composition, source, density [g/cm³]
"KAlSi3O8 (microcline, 298 K)", experimental, 2.56
"AuAl2 (Fm-3m, C1)", experimental, 7.5
LiNbO3 (from specific gravity), experimental, 4.64
"Gd2Cl3 (Cm, X-ray density)", experimental, 5.21
Ca0.15Fe0.85SiO3 (pyroxferroite), experimental, 3.7
Mo2C, experimental, 9.167
RbTiOPO4 (orthorhombic), experimental, 3.6
Mg2(CO3)(OH)2(H2O)3 (artinite), experimental, 2.027
"Si3N4 (ceramic, hot pressed, 1% porosity, 298 K)", experimental, 3.26
"Al2(PO4)F2(OH)(H2O)7 (Fddd, fluellite)", experimental, 2.18
Sr (at STP), experimental, 2.54
Ir3Si, experimental, 18.511
Mg2SiO4 (theoretical density), experimental, 3.2
"TmN (theoretical density, cubic)", experimental, 10.84
"SrMg0.5Os0.5O3 (perovskite, from unit-cell volume)", experimental, 6.592
"NaCl (halite, given as specific gravity)", experimental, 2.2
"H3BO3 (P-1, sassolite, 293 K)", experimental, 1.48
"SiO2 (amorphous, Type IV, dry synthetic)", experimental, 2.201
"Al2SiO5 (Pnma, sillimanite, specific gravity, rounded)", experimental, 3.2
Ti (printed as specific gravity), experimental, 4.55
K2CO3(H2O)2, experimental, 2.043
"Ti5Si3 (P63/mcm, hexagonal)", experimental, 4.31
CrB2, experimental, 5.15
"ScN (Fm-3m, NaCl type, 298 K)", experimental, 4.34
Ag0.948Al0.052 (294 K), experimental, 10.12
"PdHg (P4/mmm, potarite, calculated from cell)", experimental, 15.09
"(NH4)2SiF6 (P-3m1, bararite)", experimental, 2.152
"Pb5(AsO4)3Cl (mimetite, from specific gravity)", experimental, 7.24
"Ca3Cr2Si3O12 (uvarovite, mineral, given as specific gravity)", experimental, 3.9
"FeWO4 (ferberite, specific gravity)", experimental, 7.5
"Bi2Te3 (R-3m, X-ray density from measured cell dimensions, ideal stoichiometry)", experimental, 7.8628
ZnO (hexagonal 6mm), experimental, 5.68